Values from experiment

formula, source, unit cell
PdBe5 (related to Cu2Mg type (C15)), measured, a = 5.98 Å
"La2Ni5C3 (P4/mbm, tetragonal)", measured, "a = 8.331 Å, c = 4.028 Å"
MnO2 (ramsdellite), measured, c = 2.866 Å
CuKPO4, measured, b = 6.742 Å
"NdFe11Ti (I4/mmm, polycrystal, ThMn12 type, as-cast, in multiphase ingot)", measured, "a = 8.589 Å, c = 4.796 Å"
Y13Pd40Sn31 (P63/mmc), measured, "a = 19.891 Å, c = 9.246 Å"
AlO(OH) (γ), measured, "a = 3.7 Å, b = 12.24 Å, c = 2.85 Å"
AcOCl (tetragonal), measured, "a = 4.25 Å, c = 7.08 Å"
"HgTe (F-43m, zincblende, ambient conditions)", measured, a = 6.46 Å
"Rb3C60 (Fm-3m, fcc)", measured, a = 14.384 Å
"NH4ReO1.5F3(H2O) (Fm-3m, cubic)", measured, a = 16.563 Å
"Cu3.39Fe0.61S4 (P-3m1, nukundamite)", measured, "a = 3.783 Å, c = 11.195 Å"
"Co23Hf6 (Fm-3m, Th6Mn23 type, 298 K)", measured, a = 11.502 Å
"SrLaRhO4 (I4/mmm, K2NiF4 type)", measured, "a = 3.92 Å, c = 12.78 Å"
Ba2Ge2Te5 (orthorhombic), measured, b = 9.171 Å
"BaNiF4 (powder, orthorhombic)", measured, "a = 14.46 Å, b = 4.15 Å, c = 5.8 Å"